Reported measurements

compound	activation energy of diffusion (lab-measured) [kcal/mol]
Pt (polycrystal, for Co, 1173 to 1323 K)	74.2
Fe (for P)	46
Cr0.0573Fe0.9427 (polycrystal, fcc, for Ni)	65.22
Ni0.4728Ga0.5272 (polycrystal, for Ga, 1083 to 1384 K)	34.2
Co0.7Ni0.3 (polycrystal, paramagnetic region, for Co, 1323 to 1523 K)	67
Cu0.96Al0.04 (for Al)	39.5
Pb (for Au, 463 to 593 K)	10
Cu (trace Ni, for Ni)	55.3